{"formula": "MoSi2 (I4/mmm, C11b)", "source": "experimental", "density [kg/m³]": 6260}
{"formula": "TeO3 (amorphous)", "source": "experimental", "density [kg/m³]": 5075}
{"formula": "CrCl3(H2O)6 (298 K)", "source": "experimental", "density [kg/m³]": 1760}
{"formula": "Os (100 K)", "source": "experimental", "density [kg/m³]": 22540}